Table 2. Forbidden gap of some solids
Material	Eg (eV)
thallium bismuth sulfide (TlBiS2)	0.4
Bi6Tl3	0
Tl7Sb2	0
CdTl2SnSe4	1.39